Experimental results

SiC (F-43m, film, 3C, epitaxial on Si(100), 50 nm peak indentation depth) | experimental | nanoindentation hardness 24.5 GPa
W (polycrystal, unimplanted, 200-300 nm depth) | experimental | nanoindentation hardness 5.93 GPa
SiO2 (film, 2000 nm thick film) | experimental | nanoindentation hardness 10.4 GPa
Cu (film, 500 nm electroplated, unaged, annealed 150 C then 250 C) | experimental | nanoindentation hardness 1.36 GPa
Au (contact depth 1.2 um) | experimental | nanoindentation hardness 0.43 GPa
Ti (substrate surface after pulsed electron beam treatment, 0.62 mN load, 71 nm depth) | experimental | nanoindentation hardness 3 GPa
C (amorphous, film, amorphous carbon (a-C), cathodic arc, 100 nm film on Si, 0.2 mN load, 298 K) | experimental | nanoindentation hardness 24 GPa
AlMoNbSiTaTiVZrN8 (Fm-3m, film, NaCl type fcc) | experimental | nanoindentation hardness 37 GPa